Experiments find that KH2PO4 (tetragonal, small-signal, in the basal plane, 298 K) has a static permittivity of 42.